Laboratory data

[measured] B2Ir3La (P6/mmm, CaCu5 type (hP6)): superconducting temperature = 1.65 K
[measured] Pb (cubic): superconducting temperature = 7.22 K
[measured] Zr70Co30 (amorphous, liquid-quenched metallic glass): superconducting temperature = 3.3 K
[measured] Nb0.247Ti0.75 (Im-3m, β (bcc)): superconducting temperature = 7.2 K
[measured] Fe0.190Co0.190Ni0.200Rh0.212Ir0.208Zr2 (I4/mcm, CuAl2 type): superconducting temperature = 5.4 K
[measured] SN (polymeric (SN)x): superconducting temperature = 0.28 K
[measured] V3Si: superconducting temperature = 17.1 K
[measured] Tl2Ba2CaCu2O8 (Tl-2212): superconducting temperature = 104 K
[measured] Hg (solid, separated isotopes, mean mass number 199.7): superconducting temperature = 4.18 K
[measured] Lu5Ir4Si10 (P4/mbm, Sc5Co4Si10 type): superconducting temperature = 3.7 K
[measured] Bi2.14Sr1.77Ca0.92Cu2O8 (Bi-2212, oxygen excess of unstated delta): superconducting temperature = 93 K
[measured] BaNi2(As0.923P0.077)2 (I4/mmm, tetragonal ThCr2Si2 type): superconducting temperature = 3.33 K
[measured] MgZn (AuCd type, oP4): superconducting temperature = 0.9 K
[measured] Bi2Sr2CaCu2O8 (Bi2212, overdoped): superconducting temperature = 73 K
[measured] YBa2Cu3O6.8 (approximate value and oxygen content): superconducting temperature = 88 K
[measured] Mg(B0.95C0.05)2 (nominal 5% C doping): superconducting temperature = 27 K
[measured] Nb0.974O0.026 (oxygen dissolved in Nb wire): superconducting temperature = 7.04 K
[measured] Mo0.59C0.41 (Fm-3m, α, B1 (NaCl type), onset; nominal composition; small amount of η phase): superconducting temperature = 12.3 K
[measured] Nb0.40Ti0.60: superconducting temperature = 9.3 K
[measured] P3Pd7 (low-temperature phase): superconducting temperature = 0.7 K
[measured] Ti55Nb30Si10B5 (amorphous): superconducting temperature = 5.1 K
[measured] Mo6S8 (R-3, Chevrel): superconducting temperature = 1.6 K
[measured] LaO0.89F0.11FeAs: superconducting temperature = 28 K
[measured] Mo3Ir2C (cubic): superconducting temperature = 1.8 K
[measured] NbB: superconducting temperature = 8.2 K
[measured] YBa2Cu3O7 (hole-doped, resistive transition): superconducting temperature = 93 K
[measured] Nb0.798Al0.202 (Pm-3n, A15): superconducting temperature = 10.2 K
[measured] Nb3Ge: superconducting temperature = 23.9 K
[measured] BSr2Ca2Cu3O9 (tetragonal, oxygen content 9+delta): superconducting temperature = 75 K
[measured] Tl0.5Pb0.5Sr2Ca2Cu3O9 (approximate, ideal formula): superconducting temperature = 120 K
[measured] Nb3Sn (Pm-3n, A15): superconducting temperature = 18.7 K
[measured] Pb (Fm-3m, A1): superconducting temperature = 7.22 K